Experimental results

Measurements on Ge0.96Mn0.04Te (for Mn) yield an effective paramagnetic moment of 4.9 μB.
Measurements on NaSc0.5Fe0.5TiO4 (powder, for Fe) yield an effective paramagnetic moment of 5.62 μB.
By experiment, one obtains for (NH4)2Cu(SO4)2(H2O)6 (for Cu, 80 K) an effective paramagnetic moment of 1.9 μB.
By experiment, one obtains for Nb2Mn4O9 (ordered corundum, for Mn) an effective paramagnetic moment of 5.88 μB.
Measurements on KFe(SO4)2(H2O)12 (high spin, for Fe, 300 K) yield an effective paramagnetic moment of 5.89 μB.
Measurements on LaMnSi2 (Cmcm, TbFeSi2 type, for Mn) yield an effective paramagnetic moment of 2.6 μB.
By experiment, one obtains for ErCoAl (P63/mmc, MgZn2 type, for Er) an effective paramagnetic moment of 10.4 μB.
Measurements on GdCu2Si2 (I4/mmm, ThCr2Si2 type, for Gd, 150 to 300 K) yield an effective paramagnetic moment of 7.93 μB.